## LiAlO2 (tetragonal)
Experimental results
unit cell: a = 5.169 Å, c = 6.268 Å

## RhSb (B31 (MnP type))
Experimental results
unit cell: a = 6.333 Å, b = 5.952 Å, c = 3.876 Å

## W (Im-3m, bcc)
Experimental results
unit cell: a = 3.159 Å

## Zr0.99Nd0.0025Ce0.0075SiO3.99875 (I41/amd, ceramic, zircon)
Experimental results
unit cell: a = 6.602 Å, c = 5.979 Å

## LaOF (P4/nmm, β)
Experimental results
unit cell: a = 4.091 Å, c = 5.836 Å

## SrY2Se4 (CaFe2O4 type)
Experimental results
unit cell: a = 12.49 Å, b = 14.88 Å, c = 4.15 Å

## ZnO (P63mc, film, wurtzite, undoped)
Experimental results
unit cell: a = 3.24 Å, c = 5.21 Å

## Tl2PbFe(NO2)6
Experimental results
unit cell: a = 10.41 Å